Laboratory data

Experiments find that Sn (approximate value, for Cu, along c, 298 K) has a diffusion coefficient of 2e-06 cm²/s.

Experiment gives Au0.83Pd0.17 (partial (intrinsic) coefficient in chemical gradient, for Pd, 1048 K) a diffusion coefficient of 6.95e-12 cm²/s.

Experiment gives Pd0.36Au0.42Ag0.22 (partial (direct) coefficient in ternary alloy, Pd as dependent component, for Ag, 1393 K) a diffusion coefficient of 1.01e-09 cm²/s.

Experiments find that Fe (α, for Fe, 1173 K) has a diffusion coefficient of 4e-11 cm²/s.

Experiment gives Fe (γ, dilute solid solution, for W, 1373 K) a diffusion coefficient of 3.9e-12 cm²/s.

Experiment gives ZnO (in 700 torr oxygen, for O, 1213 K) a diffusion coefficient of 4.9e-16 cm²/s.

Experiments find that PbS (for Cu, 800 K) has a diffusion coefficient of 6e-05 cm²/s.

Experiments find that Nb0.95W0.05 (polycrystal, for W, 2680 K) has a diffusion coefficient of 3.3e-09 cm²/s.

Experiment gives Si (for Au, 1573 K) a diffusion coefficient of 2.5e-06 cm²/s.

Experiments find that Au (for Au, 1193 K) has a diffusion coefficient of 2e-09 cm²/s.

Experiments find that Fe (Fm-3m, γ (fcc), for Mn, 1373 K) has a diffusion coefficient of 2e-11 cm²/s.

Experiments find that V9Zr9Ti82 (ternary interdiffusion, main coefficient, Ti as solvent, solvent-fixed frame, for V, 1073 K) has a diffusion coefficient of 2.3e-10 cm²/s.